According to lab measurements, Ag2MnSnS4 (agmantinite, orthorhombic) has a unit cell of a = 6.632 Å, b = 6.922 Å, c = 8.156 Å. According to lab measurements, CeEr4S7 (monoclinic Y5S7 type) has a unit cell of a = 12.814 Å, b = 3.824 Å, c = 11.58 Å. In the laboratory, SbAs (R-3m, stibarsen) shows a unit cell of a = 4.02 Å, c = 10.8 Å. In the laboratory, La1.2Sr1.5Ca0.3Mn1.99Cu0.01O7 (I4/mmm, ceramic, Sr3Ti2O7 type, 298 K) shows a unit cell of a = 3.866 Å, c = 19.972 Å. According to lab measurements, Ni3Ti (η, hexagonal) has a unit cell of a = 5.11 Å, c = 8.3 Å. In the laboratory, Ga3RuTm (Pm-3m) shows a unit cell of a = 6.352 Å. According to lab measurements, YbB66 (Fm-3c, YB66 type, single-phase sample) has a unit cell of a = 23.415 Å. In the laboratory, SmFe(CN)6(H2O)4 (orthorhombic, 298 K) shows a unit cell of a = 7.433 Å, b = 12.875 Å, c = 13.73 Å. According to lab measurements, Co2C (anti-CaCl2 type) has a unit cell of a = 4.447 Å, b = 4.371 Å, c = 2.897 Å. In the laboratory, Cu5Te3 (room-temperature Cu2Te-type hexagonal superstructure, tripled a and c axes, Te-rich Cu2Te phase with 37.5 at.% Te, 298 K) shows a unit cell of a = 12.45 Å, c = 21.56 Å. According to lab measurements, Eu2(SO4)3(H2O)2 (powder, pseudocubic cell, few diffraction lines) has a unit cell of a = 6.36 Å. According to lab measurements, CsNdO2 (P-6m2, powder, β-RbScO2 type) has a unit cell of a = 3.67 Å, c = 13.72 Å. According to lab measurements, NH4H2PO4 (tetragonal, point group -42m, 293 K) has a unit cell of a = 7.499 Å, c = 7.549 Å. In the laboratory, Ba2Ho2Cu1.1Pt0.9O8 (Pcmn setting) shows a unit cell of a = 10.303 Å, b = 5.668 Å, c = 13.178 Å. According to lab measurements, Ga0.65In0.35Sb has a unit cell of a = 6.22 Å. According to lab measurements, Na8(GaSiO4)6(BH4)2 (P-43n, powder, sodalite) has a unit cell of a = 8.959 Å. According to lab measurements, Gd2Zr2O7 (Fm-3m, cubic) has a unit cell of a = 5.26 Å. In the laboratory, Y3Si3O10OH shows a unit cell of a = 10.343 Å. According to lab measurements, Pb2O (cubic) has a unit cell of a = 5.391 Å. In the laboratory, KMgH3 (Pm-3m, perovskite) shows a unit cell of a = 4.01 Å. In the laboratory, Se4.7S3.3 (α-selenium type) shows a unit cell of a = 8.737 Å, b = 9.104 Å, c = 11.316 Å. In the laboratory, K2GaF5 (K2FeF5 type) shows a unit cell of a = 20.29 Å, b = 12.83 Å, c = 7.34 Å. According to lab measurements, Cu2CdGeSe4 (orthorhombic) has a unit cell of a = 8.088 Å, b = 6.875 Å. In the laboratory, Si(V0.9Ti0.1)3 (Pm-3n, A15) shows a unit cell of a = 4.736 Å.